Laboratory data

MnSi (B20, 298 K) | experimental | standard entropy 11 cal/(mol K)
Na (298 K) | experimental | standard entropy 12 cal/(mol K)
NbN (298 K) | experimental | standard entropy 8.2 cal/(mol K)
Sb2O3 (cubic, 298 K) | experimental | standard entropy 30 cal/(mol K)
Fe7S8 (298 K) | experimental | standard entropy 116 cal/(mol K)
YbC2 (298 K) | experimental | standard entropy 19 cal/(mol K)
CdCl2 (298 K) | experimental | standard entropy 28 cal/(mol K)
SiO2 (α-tridymite, orthorhombic, 298 K) | experimental | standard entropy 10 cal/(mol K)
SiC (β, 298 K) | experimental | standard entropy 4 cal/(mol K)
PtS2 (CdI2 type, 298 K) | experimental | standard entropy 18 cal/(mol K)
Cu (298.16 K) | experimental | standard entropy 8 cal/(mol K)
PbO (yellow, I) | experimental | standard entropy 17 cal/(mol K)
TiC (S298 - S0, without zero-point entropy, 298 K) | experimental | standard entropy 5.8 cal/(mol K)
NiSO4 (298 K) | experimental | standard entropy 25 cal/(mol K)
PbI2 (298 K) | experimental | standard entropy 42 cal/(mol K)
SiC (F-43m, β, cubic, 298 K) | experimental | standard entropy 4 cal/(mol K)
VN (nonstoichiometric compound, 298 K) | experimental | standard entropy 8.9 cal/(mol K)
S (monoclinic, 298 K) | experimental | standard entropy 7.8 cal/(mol K)
Zn (298 K) | experimental | standard entropy 9.8 cal/(mol K)
MoO3 (Pnma, molybdite, 298.15 K) | experimental | standard entropy 19 cal/(mol K)
Dy2O3 (includes estimated low-temperature extrapolation, 298.15 K) | experimental | standard entropy 36 cal/(mol K)
(NH4)2SO4 (298 K) | experimental | standard entropy 53 cal/(mol K)